Experimental results

- CaCl2: heat of fusion (experimental) 6.8 kcal/mol
- MgCl2(H2O)6: heat of fusion (experimental) 8.2 kcal/mol